Values from experiment

Experiments find that SiO2 (quartz, average of several sources, depends on thickness and test geometry, 298 K) has a breakdown field of 6 MV/cm.
Experiment gives TiO2 a breakdown field of 0.06 MV/cm.
Experiments find that SiO2 (amorphous, film, dc, deposited at 400 C from SiH4 + O2) has a breakdown field of 8.5 MV/cm.
Experiments find that SiO2 (amorphous, film, typical passivation layer) has a breakdown field of 5 MV/cm.